Researchers measured Fe (γ, for Fe) and found that its activation energy of diffusion is 284.5 kJ/mol.
When Fe0.92Si0.08 (α, chemical interdiffusion, for Si, 1073 to 1673 K) is measured, the activation energy of diffusion is 248.7 kJ/mol.
When Mo (for Y, 1473 to 1873 K) is measured, the activation energy of diffusion is 214.8 kJ/mol.
Researchers measured Y (polycrystal, α, for Ag, 1168 to 1453 K) and found that its activation energy of diffusion is 77 kJ/mol.
Researchers measured U0.9Nb0.1 (chemical interdiffusion, for Nb, 1073 to 1269 K) and found that its activation energy of diffusion is 91 kJ/mol.
Researchers measured Fe (γ, for B) and found that its activation energy of diffusion is 86.1 kJ/mol.
When Pt (for Pt, 1233 to 1433 K) is measured, the activation energy of diffusion is 276.3 kJ/mol.
Researchers measured Ni0.639Fe0.361 (for Ni, 1087 to 1473 K) and found that its activation energy of diffusion is 229.4 kJ/mol.
Researchers measured Li (polycrystal, for Ga, 389 to 447 K) and found that its activation energy of diffusion is 54.05 kJ/mol.
Researchers measured Pt (for Pt, 850 to 1265 K) and found that its activation energy of diffusion is 257.6 kJ/mol.
When Mo0.05Ti0.95 (polycrystal, for U, 1173 to 1673 K) is measured, the activation energy of diffusion is 206.4 kJ/mol.
When Fe (α, for H, 342 to 619 K) is measured, the activation energy of diffusion is 6.68 kJ/mol.
When Se (for Fe, 490 K) is measured, the activation energy of diffusion is 37.5 kJ/mol.
When Al0.18Fe0.82 (polycrystal, α, ferromagnetic state, for Fe, 816 to 953 K) is measured, the activation energy of diffusion is 197.7 kJ/mol.
Researchers measured Zn (for Cd, in the basal plane, 498 to 689 K) and found that its activation energy of diffusion is 85.5 kJ/mol.
When Mg (for In, along c, 747 to 906 K) is measured, the activation energy of diffusion is 143 kJ/mol.
When Na (for Na) is measured, the activation energy of diffusion is 42 kJ/mol.
Researchers measured Sn (for Au, along [100], 400 to 510 K) and found that its activation energy of diffusion is 74.1 kJ/mol.
When Zr0.92Al0.08 (interdiffusion, for Al, 1373 to 1573 K) is measured, the activation energy of diffusion is 169.1 kJ/mol.
Researchers measured SiO2 (amorphous, for Na) and found that its activation energy of diffusion is 125.4 kJ/mol.
When MgO (polycrystal, Si-doped (about 2000 ppm), sintered at 1550 C, volume diffusion, for O, 1653 to 1813 K) is measured, the activation energy of diffusion is 263.6 kJ/mol.
Researchers measured U (γ, chemical diffusion, dilute solute, for Ba, 1123 to 1313 K) and found that its activation energy of diffusion is 170.8 kJ/mol.
When Ag (for Ni, 903 to 1200 K) is measured, the activation energy of diffusion is 217.3 kJ/mol.
When Co0.2Fe0.8 (fcc, interdiffusion, for Co-Fe, 1273 to 1673 K) is measured, the activation energy of diffusion is 215.2 kJ/mol.